formula & method & zone-centre LO phonon [cm⁻¹] \\
\hline
LiBr (Fm-3m, rock salt) & experiment & 351 \\
GaAs (F-43m, zincblende) & experiment & 292 \\
InP (F-43m, zincblende, InP layers of InAs/InP quantum wire sample, 298 K) & experiment & 342 \\
InSb (substrate, 298 K) & experiment & 190 \\
AlN (F-43m, zincblende) & experiment & 902 \\
TlCl & experiment & 158 \\
NaF & experiment & 418 \\
InSb (F-43m, zincblende) & experiment & 191 \\
RbCl (Fm-3m, NaCl type) & experiment & 173 \\
CuI (F-43m, zinc blende, 190 K) & experiment & 147 \\
AlSb (F-43m, sphalerite) & experiment & 339 \\
AgCl (at 5 K or lower, 5 K) & experiment & 196 \\
CdTe (chemically polished, 293 K) & experiment & 167.5 \\
AgBr & experiment & 138 \\
NiO (Fm-3m, NaCl-type, black NiO, cation deficient, 298 K) & experiment & 560 \\
Ge (diamond, bulk reference value, 298 K) & experiment & 299 \\
ZnO (P63mc, wurtzite, E1, 298 K) & experiment & 595 \\
KBr & experiment & 165 \\
NiO (300 K) & experiment & 613 \\
Ga0.496In0.504P (film, GaP-like LO mode, spontaneously ordered alloy, 298 K) & experiment & 380 \\
AlN (A1, extraordinary ray, along c) & experiment & 888 \\
GaN (P63mc, wurtzite, E1, 298 K) & experiment & 742 \\
KCl (Fm-3m, rock salt) & experiment & 210 \\
InSb0.996Bi0.004 (film, InSb-like mode, approximate peak position, 298 K) & experiment & 190 \\
BaS (Fm-3m, NaCl type) & experiment & 230 \\
CuCl (from spacing of broad-band emission structure, low temperature) & experiment & 210 \\
CdSe0.85Te0.15 (P63mc, wurtzite, CdTe-like mode, average of A1 and E1, 300 K) & experiment & 154 \\
ZnO (P63mc, wurtzite, A1) & experiment & 573 \\
RbF (Fm-3m, rock salt) & experiment & 289 \\
CdS (P63mc, film) & experiment & 302 \\
InSb (ZnS structure, 4 K) & experiment & 197 \\
InN (P63mc, film, wurtzite, A1; n-type sample, possibly plasmon-coupled) & experiment & 586 \\